composition, source, elastic constant C11 [GPa]
"Pb (cubic, 298 K)", lab-measured, 49
"K (cubic, adiabatic, 298 K)", lab-measured, 3.7
"MgAl2O4 (Fd-3m, spinel, natural crystal, adiabatic, before heat treatment, 999 K)", lab-measured, 266
"Na (Im-3m, bcc, 298 K)", lab-measured, 7
KI (300 K), lab-measured, 28
"NaI (adiabatic, extrapolated to 0 K from 180-300 K, 0 K)", lab-measured, 37
Sn (gray tin), lab-measured, 69
"MgO (Fm-3m, rock-salt)", lab-measured, 292
"SiO2 (quartz, at 1 bar, treated as hexagonal with C14 neglected)", lab-measured, 88
"SrTiO3 (cubic, 298 K)", lab-measured, 318
"ZrC (Fm-3m, rock salt)", lab-measured, 441
"CdF2 (Fm-3m, fluorite, 295 K)", lab-measured, 184
"MnO (manganosite, 298 K)", lab-measured, 224
"CaCO3 (aragonite, 298 K)", lab-measured, 160
"C (Fd-3m, diamond)", lab-measured, 1080
InSe, lab-measured, 73